By experiment, one obtains for Ti72.0Fe18.9Cr7.1Ni2.0 (Im-3m, polycrystal, β-Ti, bcc, as-cast arc-melted alloy) a unit cell of a = 3.14 Å.
By experiment, one obtains for HoBO3 (vaterite type, orthorhombic cell, possibly hexagonal) a unit cell of a = 3.78 Å, b = 6.54 Å, c = 8.8 Å.
By experiment, one obtains for GdTe3 (NdTe3 type) a unit cell of a = 4.33 Å, b = 25.58 Å, c = 4.33 Å.
Measurements on Ti9Cr2Ru18B8 (P4/mbm, 298 K) yield a unit cell of a = 17.53 Å, c = 2.96 Å.
By experiment, one obtains for K3Sb (P63/mmc, Na3As type) a unit cell of a = 6.04 Å.
By experiment, one obtains for (UO2)2SiO4(H2O) (soddyite) a unit cell of a = 8.32 Å, b = 11.21 Å, c = 18.71 Å.
By experiment, one obtains for KTb(SO4)2(H2O) (monoclinic, P21/b setting, unique axis c, gamma = 120 deg) a unit cell of a = 10.18 Å, b = 10.35 Å, c = 8.38 Å.
Measurements on Li2Te (Fm-3m, fluorite) yield a unit cell of a = 6.5 Å.
By experiment, one obtains for V39Fe8Ti30.5Cr22.5 (Im-3m, bcc) a unit cell of a = 3.05 Å.
Measurements on KAlSi3O8 (microcline) yield a unit cell of a = 8.53 Å, b = 12.95 Å, c = 7.19 Å.
Measurements on Sm2O3 (monoclinic) yield a unit cell of a = 14.18 Å, b = 3.63 Å, c = 8.85 Å.
Measurements on LiMgN (F-43m, MgAgAs type) yield a unit cell of a = 4.97 Å.
By experiment, one obtains for GaSe (hR4) a unit cell of a = 3.75 Å, c = 23.91 Å.
By experiment, one obtains for Ti0.798Fe0.202 (Im-3m, bcc (A2)) a unit cell of a = 3.17 Å.
By experiment, one obtains for AlNb3 (Pm-3n, ceramic, A15, sintered) a unit cell of a = 5.19 Å.
By experiment, one obtains for Na2O (fcc, 298 K) a unit cell of a = 5.56 Å.
Measurements on CsMnF4 (tetragonal) yield a unit cell of a = 7.94 Å, c = 6.34 Å.
By experiment, one obtains for Cr3Ge (Pm-3n, A15) a unit cell of a = 4.63 Å.
Measurements on LaSi2 (I41/amd, ThSi2 type) yield a unit cell of a = 4.28 Å.
By experiment, one obtains for Cu2ZnGeSe4 (tetragonal) a unit cell of a = 5.61 Å.
By experiment, one obtains for LiCl (Fm-3m, NaCl structure, 298 K) a unit cell of a = 5.14 Å.
Measurements on K2As2F8O2 yield a unit cell of a = 5.19 Å, b = 5.83 Å, c = 13.53 Å.
Measurements on Fe7SiO10 (iscorite) yield a unit cell of a = 21.4 Å, b = 3.06 Å, c = 5.88 Å.
Measurements on Ta6Br15 (Ia-3d) yield a unit cell of a = 21.29 Å.